Laboratory data

Researchers measured Co7Hf (hexagonal) and found that its saturation moment per atom is 0.997 μB.

Researchers measured Fe (from saturation polarisation, 298 K) and found that its saturation moment per atom is 2.1 μB.

Researchers measured Nd2Co12Si2B (295 K) and found that its saturation moment per atom is 0.618 μB.

Researchers measured Gd (P63/mmc, hcp) and found that its saturation moment per atom is 7.62 μB.

When Zn0.95Ti0.05O (film) is measured, the saturation moment per atom is 0.013 μB.

When Fe0.75Rh0.25 (0 K) is measured, the saturation moment per atom is 2.39 μB.

When TbFe10Mo2 (I4/mmm, ThMn12 type, 4.2 K) is measured, the saturation moment per atom is 0.377 μB.

Researchers measured Y2Co17 and found that its saturation moment per atom is 1.46 μB.